Table 9. Bandgap of some solids
Material	$E_g$ (eV)
CrSi2	0.35
Si	1.12